Laboratory data

Th (4s (N1), relative to Fermi level, for Th) by measurement -> core-level binding energy 1330 eV
Na2Fe(NO)(CN)5 (N 1s, nitrosyl nitrogen, for N) by measurement -> core-level binding energy 403.3 eV
Zn (2p3/2, for Zn) by measurement -> core-level binding energy 1021.4 eV
RbI (3s1/2, for Rb) by measurement -> core-level binding energy 321.1 eV
Co3O4 (2p3/2, for Co) by measurement -> core-level binding energy 780.3 eV
CeFe4Sb12 (2p3/2, for Fe) by measurement -> core-level binding energy 706.8 eV
Al2Si2O5(OH)4 (powder, kaolinite, Si 2p, unresolved doublet, charge-corrected to vapour-deposited gold Au 4f, for Si) by measurement -> core-level binding energy 102.7 eV
Y0.70Ca0.30MnO3 (1s, C 1s at 284.8 eV, for O) by measurement -> core-level binding energy 529.6 eV
LiNi0.78Co0.1Mn0.1Cr0.02O2 (2p3/2, fitted Ni3+ component, C 1s = 284.6 eV, for Ni) by measurement -> core-level binding energy 856.1 eV
TaC0.90 (disordered, 4f7/2, for Ta) by measurement -> core-level binding energy 23.38 eV
Au (4f7/2, bulk component, for Au) by measurement -> core-level binding energy 84 eV
Fe2O3 (Fe 2p3/2, for Fe) by measurement -> core-level binding energy 711.2 eV